| compound | longitudinal speed of sound [km/s], lab-measured |
|---|---|
| Mg0.86Fe0.14SiO3 (orthopyroxene, along c) | 7.865 |